Ca2Mg5Si8O22(OH)2 (C2/m, at 589 nm, tremolite, greatest principal value) by measurement -> refractive index 1.6
BaTiO3 (at 632.8 nm, perovskite, above Curie temperature, 408 to 433 K) by measurement -> refractive index 2.4
Ta2O5 (film, at 630 nm, crystalline, annealed at 650 C) by measurement -> refractive index 2
As2S3 (amorphous, at 576.96 nm, 298 K) by measurement -> refractive index 2.7